Experimental results

composition	unit cell (experimental)
KAlSi3O8 (sanidine)	a = 8.61 Å, b = 13.03 Å, c = 7.17 Å